Reported measurements

## Ag (at 430 nm)
Measured results
reflectance: 96 %

## CuSe (at 470 nm, klockmannite, in the basal plane)
Measured results
reflectance: 15.5 %

## Ag (at 1000 nm, polished)
Measured results
reflectance: 97 %

## HgTe (at 580 nm, coloradoite)
Measured results
reflectance: 33.9 %

## Ag2Te (P21/c, at 400 nm, hessite, R1 polarisation)
Measured results
reflectance: 42.1 %

## Zn (at 500 nm)
Measured results
reflectance: 74.7 %

## CaMg(CO3)2 (at 22000 nm, dolomite, along c)
Measured results
reflectance: 14.6 %

## Ni2FeAs2 (at 580 nm, oregonite)
Measured results
reflectance: 50.1 %

## Pt (at 420 nm)
Measured results
reflectance: 58 %

## Sb (at 9000 nm, polished surface)
Measured results
reflectance: 72 %

## Ni (at 3000 nm)
Measured results
reflectance: 87 %

## Sb2S3 (at 10000 nm, stibnite)
Measured results
reflectance: 38 %

## Cu (film, at 3000 nm, evaporated film)
Measured results
reflectance: 98.7 %

## TlI (at 94000 nm, residual-ray band)
Measured results
reflectance: 6.9 %

## NiS (at 589 nm, millerite, in the basal plane)
Measured results
reflectance: 53.2 %

## FeTiO3 (at 470 nm, ilmenite, natural mineral, along c)
Measured results
reflectance: 17.3 %

## Al (at 10600 nm, mainly polished surfaces, 298 K)
Measured results
reflectance: 98 %

## Pd2SnCu (Pmmm, at 440 nm, cabriite, R1, polarised, natural mineral)
Measured results
reflectance: 42.5 %

## Te (P3121, at 580 nm, trigonal, in the basal plane)
Measured results
reflectance: 59.3 %

## Ag8GeS6 (at 580 nm, argyrodite, orthorhombic, natural mineral, may contain Sn)
Measured results
reflectance: 24.8 %

## HgTe (at 83100 nm, reststrahlen peak maximum, 298 K)
Measured results
reflectance: 89 %

## Cu (at 387.4 nm, 298 K)
Measured results
reflectance: 46.8 %

## Ir (at 370 nm, native iridium, cubic, natural mineral, mean, may contain Os, Ru, Pt)
Measured results
reflectance: 62.8 %

## CoS2 (at 470 nm, cattierite)
Measured results
reflectance: 33.5 %

## Fe (at 700 nm, bulk metal, 298 K)
Measured results
reflectance: 59.5 %

## Cu3SbSe4 (I-42m, at 580 nm, permingeatite, R2, polished section of natural mineral)
Measured results
reflectance: 25.5 %

## Hf (at 10000 nm, polished, rms roughness 0.19 um, 298 K)
Measured results
reflectance: 91.9 %

## K (at 641 nm)
Measured results
reflectance: 93.3 %

## AgPbCu2Bi5S10 (C2/m, at 400 nm, cupropavonite, R1, minimum for polarized light)
Measured results
reflectance: 45.1 %

## SiC ((0001) face, at 12000 nm, approximate)
Measured results
reflectance: 97 %

## InSb (F-43m, at 677 nm, zincblende)
Measured results
reflectance: 48.8 %

## NiSb (breithauptite, white light (3050 K source), relative to pyrite 54.5%, mean over orientations, 298 K)
Measured results
reflectance: 49.9 %